## Ca(OH)2 (hexagonal, approximate)
Experimental results
density: 2.2 g/cm³

## Sm6CoGe2S14 (hexagonal, X-ray density from lattice parameters)
Experimental results
density: 5.222 g/cm³

## ZnSO4(H2O) (C2/c, gunningite, synthetic)
Experimental results
density: 3.195 g/cm³

## Mg3SiO4F2 (norbergite, X-ray density)
Experimental results
density: 3.199 g/cm³

## Lu3Al5O12 (Ia-3d, garnet)
Experimental results
density: 6.72 g/cm³

## Na3Cd3B(PO4)4 (orthorhombic, X-ray density)
Experimental results
density: 3.98 g/cm³

## K2MoO2F4 (tetragonal, from lattice constants)
Experimental results
density: 2.78 g/cm³

## Cs4Th(NCS)8(H2O)2 (P21/c, monoclinic, 298 K)
Experimental results
density: 2.755 g/cm³